Values from experiment

compound	static permittivity (measured)
CaZr0.4Ti0.6O3 (ceramic, at microwave (GHz) frequency)	118
Sn (Fd-3m, diamond)	23.8
CaLa2Nd2Ti4O15 (ceramic, at microwave frequencies)	42.3
Ba4SrNb4O15 (ceramic, microwave frequency)	48
K0.44Na0.52Li0.04Nb0.86Ta0.1Sb0.04O3 (ceramic, grain-textured)	1570
EuS (Fm-3m, cubic)	11.1
BaMgF4 (eps22, listed in unclamped column, along b)	8.24
LiTaO3 (rhombohedral, 3m, clamped, along c)	43
BaTiO3 (perpendicular to ferroelectric axis, approximate, in the basal plane, 298 K)	5000
SiC (4H, 100 kHz to 1 MHz, along c, 298 K)	10.32
La0.64Ca0.04TiO3 (ceramic, at 10 GHz)	90
Na0.475K0.475Li0.05Nb0.95Ta0.05O3 (ceramic, approximate; sintered with 1 mol% Li2O, 298 K)	450
SrTiO3 (film, at 500 kHz, 380 nm step-flow homoepitaxial film, +0.8 V bias compensating electrode asymmetry, along [100], 4.2 K)	12700
BaLa4Ti4O15 (P-3c1, ceramic, hexagonal perovskite, at microwave frequency, textured ceramic with [001] grain orientation)	53
HfO2 (approximate value, 298 K)	17
Ba(N3)2	7.7
Ba3.5PbNd9Ti18O54 (ceramic, near 3 GHz)	91
Pb0.6Ca0.4Zr0.6Fe0.2Nb0.2O3 (ceramic, microwave frequency)	141
Ta2O5 (film, anodic oxide film)	21.2
CaF2 (Fm-3m, fluorite, at high radio frequency)	6.7
Ba(Dy0.3Bi0.2Nb0.5)O3 (ceramic, microwave frequency)	48.6
SiO2 (amorphous, fused quartz, at 100 GHz)	3.8
GaAs (4 K)	12.56
H2 (solid, parahydrogen, at triple point, 13.803 K)	1.286
Ge (77 K)	15
Ba4(Sm0.9Bi0.1)9.333Ti18O54 (ceramic, microwave frequency)	84.1
AlN (clamped (constant strain), along c)	11
Ba0.5Sr0.5TiO3 (film, pure sol-gel film, at 1 MHz, planar capacitor, 298 K)	2714
Si (at 10 GHz, high-resistivity (10^3 ohm m))	11.9
Ba0.4Na0.2NbO3 (mm2, clamped, along b)	227
C (cubic)	5.7
LiYW2O8 (ceramic, microwave frequency)	14.8